## NaNO2 (Imm2, at 589 nm, orthorhombic, least principal value)
Measured results
refractive index: 1.354

## Ca4Al2O7(H2O)12 (at 589 nm, greatest principal value)
Measured results
refractive index: 1.534